Values from experiment

Measurements on Ba6Ti2Nb8O30 (tetragonal tungsten bronze, along c, 298 K) yield a spontaneous polarisation of 22 μC/cm². By experiment, one obtains for YMnO3 (P63cm, hexagonal, along c) a spontaneous polarisation of 5.5 μC/cm².